{"formula": "Y1.0Sm0.5Lu0.7Ca0.8Fe4.2Ge0.8O12 (Ia-3d, film, garnet)", "source": "lab-measured", "Curie temperature [°C]": 210}
{"formula": "Ca2FeMoO6 (perovskite)", "source": "lab-measured", "Curie temperature [°C]": 104}
{"formula": "Ni0.5Fe0.5 (polycrystal, nominal 50% Ni, 25 um ribbon)", "source": "lab-measured", "Curie temperature [°C]": 480}
{"formula": "MnBi (normal)", "source": "lab-measured", "Curie temperature [°C]": 360}
{"formula": "Li0.6Zn0.2Ti0.2V0.1Fe1.9O4 (Fd-3m, ceramic, spinel)", "source": "lab-measured", "Curie temperature [°C]": 448}
{"formula": "Mn0.5Zn0.5Fe2O4 (ceramic, sintered ferrite core)", "source": "lab-measured", "Curie temperature [°C]": 110}
{"formula": "Fe7S8 (4c monoclinic pyrrhotite, approximate; beta-transition, coincides with vacancy disordering)", "source": "lab-measured", "Curie temperature [°C]": 310}
{"formula": "Fe2O3 (maghemite (γ), inferred from samples doped with small amounts of foreign ions)", "source": "lab-measured", "Curie temperature [°C]": 675}
{"formula": "Fe2O3 (maghemite (γ), most samples invert to hematite below this temperature)", "source": "lab-measured", "Curie temperature [°C]": 645}
{"formula": "Co (99% Co, annealed)", "source": "lab-measured", "Curie temperature [°C]": 1120}
{"formula": "MnBi (quenched high temperature phase, approximate, quenched bulk)", "source": "lab-measured", "Curie temperature [°C]": 200}
{"formula": "BaFe10.8Co0.6Zr0.6O19 (powder, M-type hexaferrite, treated at 1070 C)", "source": "lab-measured", "Curie temperature [°C]": 333}
{"formula": "Fe2O3 (powder, γ, inverse spinel)", "source": "lab-measured", "Curie temperature [°C]": 675}
{"formula": "CoFe2O4 (Fd-3m, ceramic, spinel, sintered 1450 C 10 min, 80% dense)", "source": "lab-measured", "Curie temperature [°C]": 519}
{"formula": "(MnO)0.237(ZnO)0.236(Fe2O3)0.527 (ceramic, hot-pressed)", "source": "lab-measured", "Curie temperature [°C]": 110}
{"formula": "Sm0.9Zr0.1Fe10Si2 (I4/mmm, ThMn12 type, nominal composition)", "source": "lab-measured", "Curie temperature [°C]": 322}